Table 8. Bandgap of some solids
Material	$E_g$ (eV)
GaP0.5As0.5	2.03
CaKFe₄As₄	0